Be3Al2Si6O18 (at 589 nm, beryl (emerald), synthetic crystal, least principal value) | measured | refractive index 1.6
LiTaO3 (at 1600 nm, in the basal plane, 298 K) | measured | refractive index 2.1
C (film, at 550 nm, indicative) | measured | refractive index 1.8
CdS (low-intensity index) | measured | refractive index 2.3
V (at 124 nm) | measured | refractive index 0.91
Al2O3 (film, at 546 nm, 158.6 nm film, homogeneous-film Sellmeier dispersion fit) | measured | refractive index 1.6
MgAlBO4 (at 589 nm, sinhalite, least principal value) | measured | refractive index 1.7
La2O3 (film, sol-gel coating) | measured | refractive index 1.8
TlBr (at 438 nm) | measured | refractive index 2.7
ZrSiO4 (at 590 nm, zircon, high zircon, along c) | measured | refractive index 2
NaCa2Al5Si5O20(H2O)6 (at 589 nm, thomsonite, greatest principal value) | measured | refractive index 1.5
NaAl(SO4)2(H2O)11 (at 589 nm, mendozite, synthetic, greatest principal value) | measured | refractive index 1.5
Ag (at 1000 nm) | measured | refractive index 0.24
TlV(SO4)2(H2O)12 (cubic alum, green light) | measured | refractive index 1.5
K2Al12O19 (at 589 nm, along c) | measured | refractive index 1.7
KFe(SO4)2(H2O) (P21/m, at 589 nm, krausite, middle principal value) | measured | refractive index 1.6
RbI (at 2000 nm, cubic) | measured | refractive index 1.6
SrSe (Fm-3m, at 589 nm, B1) | measured | refractive index 2.2
KBe2BO3F2 (at 589.3 nm, in the basal plane) | measured | refractive index 1.5
Pt(NH3)2(NO2)2 (at 589 nm, least principal value) | measured | refractive index 1.5
CaSO4 (at 589 nm, anhydrite, greatest principal value) | measured | refractive index 1.6
SnO2 (P42/mnm, at 589 nm, cassiterite, yellow light, artificial violet crystal, along c) | measured | refractive index 2.1
Na2H2P2O7(H2O)6 (at 589 nm, least principal value) | measured | refractive index 1.5
KBr (at 25000 nm, approximate value, 295 K) | measured | refractive index 1.5
ZnSO4(H2O)7 (at 486 nm, orthorhombic, greatest principal value) | measured | refractive index 1.5
(CaSO4)3(Na2SO4)5(H2O)6 (at 589 nm, hydroglauberite, gamma' as observed on grains, greatest principal value) | measured | refractive index 1.5
KAlSi3O8 (at 589 nm, sanidine, anisotropic crystal) | measured | refractive index 1.5
GaSe0.84S0.16 (at 1547 nm) | measured | refractive index 2.7
Ca2B6O11(H2O)13 (at 589 nm, inyoite, greatest principal value) | measured | refractive index 1.5
GaSb (at 4300 nm) | measured | refractive index 3.7
BaF2 (at 5000 nm) | measured | refractive index 1.5
Fe2(SO4)3(H2O)6 (at 589 nm, lausenite, greatest principal value) | measured | refractive index 1.7